Measured properties

Researchers measured (La0.18Sm0.20Dy0.18Er0.18Y0.26)2O3 (polycrystal, B-type monoclinic, 2248 K) and found that its unit cell is a = 14.367 Å, b = 3.674 Å, c = 8.965 Å. Researchers measured Ca2SrSc6O12 (P63/m) and found that its unit cell is a = 9.659 Å, c = 3.136 Å.